Experimental results

In the laboratory, Ca3Al2(SiO4)3 (Ia-3d, at 589 nm, grossularite garnet, approximate, natural mineral) shows a refractive index of 1.74. According to lab measurements, TiO2 (P42/mnm, at 517 nm, rutile, along c) has a refractive index of 2.9838. According to lab measurements, ZrSiO4 (at 589 nm, zircon, in the basal plane, 298 K) has a refractive index of 1.923. According to lab measurements, Na3Mn(PO4)(CO3) (at 589 nm, sidorenkite) has a refractive index of 1.563. According to lab measurements, Cd(OH)2 (at 589 nm, in the basal plane) has a refractive index of 1.802. In the laboratory, Zn4Si2O7(OH)2(H2O) (at 589 nm, hemimorphite, greatest principal value) shows a refractive index of 1.636. In the laboratory, MgSiF6(H2O)6 (at 486 nm, in the basal plane) shows a refractive index of 1.3473. According to lab measurements, Ti (at 1090 nm, 293 K) has a refractive index of 3.5. According to lab measurements, NaClO4 (Cmcm, at 589 nm, orthorhombic, middle principal value) has a refractive index of 1.4617. In the laboratory, Al (film, at 650 nm, opaque metal layer) shows a refractive index of 1.08. In the laboratory, Ba4.23Na1.77Nb9.77Ti0.23O30 (in the basal plane, 298 K) shows a refractive index of 2.297. According to lab measurements, Ge (at 124 nm) has a refractive index of 0.93. According to lab measurements, CaMgSiO4 (Pnma, at 589 nm, monticellite, greatest principal value) has a refractive index of 1.655. In the laboratory, Ge (long-wavelength electronic limit n_inf, extrapolated) shows a refractive index of 4.001. In the laboratory, CaWO4 (tetragonal) shows a refractive index of 1.9. In the laboratory, LaF3 (at 500 nm) shows a refractive index of 1.6.